Reported measurements

formula	transition pressure (experimental) [GPa]
CaAl2Si2O8 (P-1, anorthite, P-1, to I-1 anorthite, approximate)	2.7
Fe(IO3)3 (second isostructural transition)	6
ZnTe (third of three listed transitions, 298 K)	13
V (Im-3m, cI2-W type (bcc), to hR1-Hg type rhombohedral, 298 K)	69
Fe (Im-3m, α (bcc), to ε (hcp), half transformed on loading)	14
Ge (I41/amd, tI4 (beta-Sn type), to oI4, 298 K)	75
AlN (P63mc, wurtzite, to rock-salt structure)	23
KCl (powder, high-pressure phase, to low-pressure phase, on decompression, hydrostatic)	1.7
Ca(VO)Si4O10(H2O)4 (cavansite, to amorphous state, irreversible, approximate onset, 298 K)	15
KCN (I, to II, 423 K)	0.39
RbI (Fm-3m, NaCl type, to CsCl type)	0.4
PbTiO3 (tetragonal perovskite, to cubic phase II, approximate, reported second order)	12
TlNO3 (between phases I and II, 442.4 K)	0.29
NH4Cl (solid, 471 K)	0.02
O2 (R-3m, β, to orthorhombic Fmmm, 298 K)	9.6
Dy (R-3m, polycrystal, distorted fcc (hR24), to monoclinic C2/m, on compression, 298 K)	82